Reported measurements

compound	unit cell (experimental)
B (tetragonal, 192 atoms per cell)	a = 10.12 Å, c = 14.14 Å
SbSBr (orthorhombic, ferroelectric, Pna21 setting)	a = 8.17 Å, b = 9.7 Å, c = 3.94 Å
Th2Co7 (R-3m, powder, β, rhombohedral β-Gd2Co7 type)	a = 5.03 Å, c = 36.91 Å
La3Ru2B2N3 (tetragonal, synthesized under high pressure)	a = 3.75 Å, c = 21.22 Å
Na7U6F31 (rhombohedral, hexagonal axes)	a = 14.72 Å, c = 9.84 Å
Tm3F(Si3O10) (fluorthalenite type)	a = 7.25 Å, b = 11.02 Å, c = 10.33 Å
CuCl (P63mc, wurtzite, 683 K)	a = 3.91 Å, c = 6.42 Å
Ti2O3 (R-3c, corundum type)	a = 5.15 Å, c = 13.63 Å